Values from experiment

- Ti (as melted): Young's modulus (lab-measured) 108 GPa
- Mg (hcp): Young's modulus (lab-measured) 45.2 GPa